Experimental results

- CuAsSe: unit cell (measured) a = 11.75 Å, b = 6.79 Å, c = 19.21 Å
- Er2GeS5 (hexagonal): unit cell (measured) a = 9.731 Å, c = 5.825 Å
- Bi2Nd0.5Ca2.5Cu2O8 (ceramic, 2212, sintered in air, oxygen content not determined): unit cell (measured) a = 5.407 Å, b = 5.407 Å, c = 29.85 Å
- KPr(SeO4)2: unit cell (measured) a = 8.823 Å, b = 7.371 Å, c = 11.139 Å
- Tl4Cu(Cu2(B18O28(OH)8))(H2O)10: unit cell (measured) a = 12.836 Å, b = 24.933 Å, c = 7.482 Å
- NH4CuSO3 (R-3m, hexagonal): unit cell (measured) a = 5.429 Å, c = 23.166 Å
- Y2La2Ge3S12: unit cell (measured) a = 19.259 Å, c = 7.912 Å
- U2N2Sb (I4/mmm, (Na,Bi)2O2Cl type): unit cell (measured) a = 3.894 Å, c = 12.337 Å
- NaPr(SO4)2(H2O) (powder, hexagonal): unit cell (measured) a = 6.95 Å
- NbN0.976 (Fm-3m, polycrystal, delta, B1 (rock-salt)): unit cell (measured) a = 4.368 Å
- YS (Fm-3m, NaCl type, at 1:1 composition, vacancies on both sublattices): unit cell (measured) a = 5.47 Å
- Mg3Sb2 (P-3m1, trigonal A-type La2O3 structure, 298 K): unit cell (measured) a = 4.573 Å, c = 7.229 Å
- CdS (F-43m, sphalerite): unit cell (measured) a = 5.8 Å
- K9C70 (fcc): unit cell (measured) a = 15.69 Å
- La3InS6 (La3InS6 type): unit cell (measured) b = 13.95 Å
- W3P (I-4, Fe3P type): unit cell (measured) a = 9.89 Å, c = 4.808 Å
- B4C (R-3m, powder, 293 K): unit cell (measured) a = 5.588 Å
- Re7B3 (hexagonal): unit cell (measured) a = 7.5 Å, c = 4.88 Å
- Co2Si (orthorhombic): unit cell (measured) a = 4.918 Å, b = 3.737 Å, c = 7.109 Å
- GaN (film, hexagonal 2H, 1 um MBE film on Ge(001), heavily n-type from Ge in-diffusion): unit cell (measured) c = 5.175 Å
- Tl3VS4 (I-43m, cubic): unit cell (measured) a = 7.497 Å
- HfC0.99 (Fm-3m, B1): unit cell (measured) a = 4.64 Å
- Ba(In0.5Os0.5)O3 ((NH4)3FeF6 type ordered perovskite): unit cell (measured) a = 8.224 Å
- Na0.7MnO2.25 (P2): unit cell (measured) a = 2.888 Å, c = 11.24 Å